Laboratory data

[measured] Fe2O3 (hexagonal, from fit to thermal expansion data, at 0 C, 273 K): unit cell = a = 5.03 Å, c = 13.753 Å
[measured] Zn0.99Ti0.01O (P63mc, powder, wurtzite): unit cell = c = 5.203 Å
[measured] K8U16O52: unit cell = a = 14.29 Å, c = 14.014 Å
[measured] ZrN (Fm-3m, rock-salt): unit cell = a = 4.619 Å